Values from experiment

composition, source, Young's modulus [GPa]
"CaF2 (Fm-3m, fluorite, along [100])", measured, 144.45
"Si3N4 (ceramic, β, 0.4% porosity, sintered with 5 wt% Yb2O3 additive)", measured, 317
Al2O3 (FP alumina fibre), measured, 379
Cr (bulk), measured, 280